- Pd3Te2 (Rh3Te2 type, Amam setting): unit cell (measured) a = 7.9 Å, b = 12.69 Å, c = 3.86 Å
- Fe (Im-3m, bcc, 298 K): unit cell (measured) a = 2.87 Å
- Mn0.775Cu0.225 (γ (tetragonal, fct), 4.2 K): unit cell (measured) a = 3.76 Å, c = 3.66 Å
- Ba2MnZn2As2O2 (I4/mmm, Sr2Mn2As2O2 type): unit cell (measured) a = 4.24 Å, c = 19.51 Å
- Cs3Er2Br9 (R-3c, powder, Cs3Tl2Cl9 type): unit cell (measured) a = 13.58 Å, c = 19.37 Å
- LiNbO3 (R3c, 298 K): unit cell (measured) a = 5.15 Å, c = 13.87 Å
- HfGeTe4 (orthorhombic, 113 K): unit cell (measured) a = 3.96 Å, b = 15.88 Å, c = 10.94 Å
- KFeCrF6 (tetragonal tungsten bronze type): unit cell (measured) a = 12.46 Å, c = 3.9 Å
- Cu2MnSnS4 (tetragonal): unit cell (measured) a = 5.52 Å
- Ca2SiO4 (P63mc, α): unit cell (measured) a = 5.42 Å, c = 7.02 Å
- Ni2MgSb (Fm-3m, L2_1): unit cell (measured) a = 6.05 Å
- SeCl4 (monoclinic): unit cell (measured) a = 16.46 Å, b = 9.73 Å, c = 14.93 Å
- K2PdCl4 (tetragonal): unit cell (measured) a = 7.05 Å, c = 4.11 Å
- B (A_g): unit cell (measured) a = 8.75 Å, c = 5.08 Å
- Pd2Sr (Fd-3m, C15 Cu2Mg type): unit cell (measured) a = 7.83 Å
- TmS (Fm-3m, NaCl structure): unit cell (measured) a = 5.41 Å